Reported measurements

According to lab measurements, SrS has a melting point of 2230 °C.

In the laboratory, CaTiO3 shows a melting point of 1980 °C.

In the laboratory, HfO2 shows a melting point of 2770 °C.

According to lab measurements, K2B4O7 has a melting point of 814 °C.

In the laboratory, Au shows a melting point of 1070 °C.

In the laboratory, Ag (rounded to nearest 10 C) shows a melting point of 960 °C.

In the laboratory, Na3PO4 shows a melting point of 1580 °C.

In the laboratory, Nb2O5 shows a melting point of 1510 °C.